Measured properties

Measurements on Ho6Al3.33S14 (Ce6Al3.33S14 type) yield a unit cell of a = 9.55 Å, c = 6.07 Å.
Measurements on PtAl (P213, B20) yield a unit cell of a = 4.855 Å.
By experiment, one obtains for (BH2NH2)3 (orthorhombic, 298 K) a unit cell of a = 4.403 Å, b = 12.21 Å, c = 11.227 Å.
By experiment, one obtains for Cs6Mo24S26 (R-3) a unit cell of a = 9.351 Å, c = 50.59 Å.
By experiment, one obtains for Mn2SiO4 (tephroite) a unit cell of a = 6.22 Å, b = 4.86 Å, c = 10.62 Å.
Measurements on ThTi2O6 (β, brannerite) yield a unit cell of a = 9.822 Å, b = 3.824 Å, c = 7.036 Å.
Measurements on Hf2Be17 (hexagonal) yield a unit cell of a = 7.5 Å, c = 10.94 Å.
Measurements on NaAl11O17 (P63/mmc, diaoyudaoite) yield a unit cell of a = 5.602 Å, c = 22.626 Å.
Measurements on Cd3As2 (I41cd, α, tetragonal, 300 K) yield a unit cell of a = 12.68 Å.
By experiment, one obtains for AlF3 (DO14) a unit cell of a = 4.92 Å, c = 12.48 Å.
By experiment, one obtains for C (P63/mmc, powder, 2H graphite, anode from discharged Li(Ni,Co,Mn)O2 cell, before storage) a unit cell of a = 2.45 Å, c = 6.712 Å.
By experiment, one obtains for NaAlSi3O8 (high albite, synthetic, crystallized from glass at 925 C) a unit cell of a = 8.16 Å, b = 12.87 Å, c = 7.106 Å.
Measurements on RbCoF3 (Pm-3m, cubic perovskite) yield a unit cell of a = 4.127 Å.
By experiment, one obtains for Pb5Ag2Sb6S15 (owyheeite) a unit cell of a = 22.82 Å, b = 27.2 Å.
Measurements on Rh2FeSb (tetragonally distorted cubic) yield a unit cell of a = 5.75 Å, c = 6.96 Å.
By experiment, one obtains for PbO2 (α-PbO2) a unit cell of a = 4.965 Å, b = 5.947 Å, c = 5.466 Å.
By experiment, one obtains for ThPd3 (P63/mmc, TiNi3 type) a unit cell of a = 5.856 Å, c = 9.826 Å.
By experiment, one obtains for EuCO3 (orthorhombic) a unit cell of a = 8.45 Å, b = 6.05 Å, c = 5.1 Å.
By experiment, one obtains for NdCoO3 (Pm-3m, cubic) a unit cell of a = 3.77 Å.
By experiment, one obtains for Nd0.36Ca0.64MnO3 (polycrystal, orthorhombic) a unit cell of a = 5.388 Å, b = 5.361 Å, c = 7.57 Å.
By experiment, one obtains for Ru (ε) a unit cell of a = 2.706 Å, c = 4.281 Å.
By experiment, one obtains for Ba2Fe30O46 (X-type) a unit cell of a = 5.88 Å, c = 84.11 Å.
By experiment, one obtains for Cu0.5Mn1.5SnS4 (cubic) a unit cell of a = 10.44 Å.
Measurements on BaMnSnS4 (orthorhombic) yield a unit cell of b = 21.796 Å.
By experiment, one obtains for Pb16Sb18S43 (playfairite) a unit cell of a = 45.12 Å, b = 4.139 Å, c = 21.45 Å.
Measurements on MgMn2F6 (P42/mnm, rutile) yield a unit cell of a = 4.77 Å, c = 3.215 Å.
By experiment, one obtains for AgZn (cubic) a unit cell of a = 3.162 Å.
Measurements on Mg5Si8O20(OH)2(H2O)8 (powder, palygorskite, orthorhombic Pbmn polytype) yield a unit cell of a = 12.672 Å, b = 17.875 Å, c = 5.236 Å.
By experiment, one obtains for CuErPbS3 (orthorhombic) a unit cell of a = 10.26 Å, b = 3.9 Å, c = 12.86 Å.
By experiment, one obtains for LaMnO3 (orthorhombic perovskite, Pbnm setting, 300 K) a unit cell of a = 5.535 Å, b = 5.723 Å, c = 7.697 Å.
Measurements on BaSO4 (barite) yield a unit cell of a = 7.154 Å, b = 8.879 Å, c = 5.454 Å.
Measurements on Rb2LiFeF6 (R-3m, 12L elpasolite, Cs2NaCrF6 type) yield a unit cell of a = 5.88 Å, c = 28.79 Å.